compound & method & linear thermal expansion coefficient [10⁻⁶/K] \\
\hline
HfC (Fm-3m, NaCl type, 298 to 773 K) & experiment & 6.31 \\
ZrV2O7 (Pa-3, ceramic, cubic, mean, above transition, 429 to 750 K) & experiment & -4.61 \\
CaMnO3 (powder, orthorhombic perovskite, in air, along c, 298 to 973 K) & experiment & 15.8 \\
Ag (273 to 373 K) & experiment & 19.21 \\
Zn (polycrystal, recommended, averaged from single-crystal data, 100 K) & experiment & 24.5 \\
Ca(PO3)2 (amorphous, glass, below glass transition, heated at 5 K/min) & experiment & 11 \\
Au0.244Cu0.756 (273 to 593 K) & experiment & 15.7 \\
TiN (1000 K) & experiment & 10 \\